Measurements on Ta (modulus in tension) yield a Young's modulus of 186 GPa. Measurements on Si3N4 (ceramic, hot pressed, 0.1% open porosity) yield a Young's modulus of 300 GPa. By experiment, one obtains for RbBr (polycrystal, 298 K) a Young's modulus of 17 GPa. Measurements on Al2O3 (ceramic, 99.5% Al2O3) yield a Young's modulus of 400 GPa. By experiment, one obtains for Cu (commercially pure, C11000, 294 K) a Young's modulus of 110 GPa. Measurements on SiC (F-43m, sphalerite) yield a Young's modulus of 470 GPa. By experiment, one obtains for Al2O3 (R-3c, sapphire, filament, along filament axis, 813 K) a Young's modulus of 460 GPa. Measurements on SiC (ceramic, mixed 4H and 6H, 1 wt% C added, 0.38 wt% O in powder, mainly 4H) yield a Young's modulus of 437 GPa. Measurements on SiC (whisker) yield a Young's modulus of 482.6 GPa. By experiment, one obtains for MoS2 (mean of 13 exfoliated nanosheets, 5-10 layers thick, in the basal plane) a Young's modulus of 330 GPa. By experiment, one obtains for Cu (electrodeposit) a Young's modulus of 117 GPa. By experiment, one obtains for Fe (polycrystal, annealed) a Young's modulus of 200 GPa. Measurements on HfB2 (P6/mmm, AlB2 type) yield a Young's modulus of 480 GPa. Measurements on Si (Berkovich unloading, Poisson's ratio assumed 0.17, 298 K) yield a Young's modulus of 180.2 GPa. Measurements on Ca5(PO4)3OH (ceramic, hydroxyapatite, sintered) yield a Young's modulus of 110 GPa. By experiment, one obtains for BeO (fibre, tensile modulus) a Young's modulus of 352 GPa. Measurements on Fe (Im-3m, α, along [100]) yield a Young's modulus of 125 GPa. By experiment, one obtains for BN (ceramic, α, hot-pressed, along parallel to hot-pressing direction, 623 K) a Young's modulus of 60.31 GPa. By experiment, one obtains for Ni (commercial purity, >99% Ni, 298 K) a Young's modulus of 210 GPa. By experiment, one obtains for Ni3Al (Pm-3m, L1_2, 298 K) a Young's modulus of 200 GPa. Measurements on Ni (fcc, derived from single-crystal elastic constants, along [100]) yield a Young's modulus of 133 GPa. Measurements on Y3Al5O12 (ceramic, garnet) yield a Young's modulus of 300 GPa. Measurements on Al2O3 (R-3c, ceramic, α (corundum), 99.5% alumina, 3.87 g/cm3) yield a Young's modulus of 372 GPa. Measurements on Au (film, electroplated film, 50 nm indentation depth) yield a Young's modulus of 72 GPa.